By experiment, one obtains for CsCdBr3 (P63/mmc, hexagonal, along c) a Young's modulus of 29.4 GPa.

Measurements on TiO2 (film, 20 nm thick ALD film, from frequency and Q-factor shifts) yield a Young's modulus of 66.3 GPa.

By experiment, one obtains for Si3N4 (whiskers, along their axis) a Young's modulus of 380 GPa.

By experiment, one obtains for Be (P63/mmc, hcp) a Young's modulus of 276 GPa.

Measurements on SiC (ceramic, dense, 298 K) yield a Young's modulus of 469 GPa.

Measurements on Ir yield a Young's modulus of 537 GPa.

Measurements on Pb (minimum over directions, along [100]) yield a Young's modulus of 10.79 GPa.

Measurements on Ti (from single-crystal compliance constants, along c) yield a Young's modulus of 145 GPa.

By experiment, one obtains for BN (cubic) a Young's modulus of 973 GPa.

Measurements on CsCdBr3 (P63/mmc, E1=E2, approximate, in the basal plane) yield a Young's modulus of 22.2 GPa.

Measurements on SmS (Fm-3m, NaCl type, along [100]) yield a Young's modulus of 124.92 GPa.

By experiment, one obtains for TiC (298 K) a Young's modulus of 448 GPa.

Measurements on Ni (commercially pure nickel (Ni 200), 773 K) yield a Young's modulus of 177 GPa.

Measurements on Mg (angle as printed, along 53.5°) yield a Young's modulus of 42.83 GPa.

Measurements on Al2Cu yield a Young's modulus of 103 GPa.

By experiment, one obtains for Si3N4 (ceramic, 96% purity) a Young's modulus of 320 GPa.

By experiment, one obtains for Al2O3 (ceramic) a Young's modulus of 363 GPa.

By experiment, one obtains for Si3N4 (P63/m, β, 298 K) a Young's modulus of 306 GPa.

By experiment, one obtains for V (bcc) a Young's modulus of 130 GPa.

Measurements on BN (ceramic, hexagonal, hot-pressed, perpendicular to pressing direction, 623 K) yield a Young's modulus of 22.1 GPa.

Measurements on Al2O3 (ceramic, 99.5% purity) yield a Young's modulus of 400 GPa.

By experiment, one obtains for Ni45Ti20Zr25Al10 (amorphous) a Young's modulus of 114 GPa.

Measurements on MgF2 (ceramic, hot pressed, 298 K) yield a Young's modulus of 114 GPa.

By experiment, one obtains for Pt (Fm-3m, A1) a Young's modulus of 169.85 GPa.

By experiment, one obtains for Te (298 K) a Young's modulus of 44 GPa.

Measurements on Ga2O3 (C2/m, β) yield a Young's modulus of 261 GPa.

By experiment, one obtains for Cu (99.99% pure, 298 K) a Young's modulus of 130 GPa.

By experiment, one obtains for Mo a Young's modulus of 344.8 GPa.

By experiment, one obtains for Si3N4 (ceramic, hot pressed, MgO additive, 298 K) a Young's modulus of 315 GPa.

By experiment, one obtains for SiC (ceramic, pressureless sintered, 3.00-3.12 g/cm3) a Young's modulus of 300 GPa.

Measurements on B4C (rhombohedral) yield a Young's modulus of 400 GPa.

Measurements on HfB2 (approximate value) yield a Young's modulus of 520 GPa.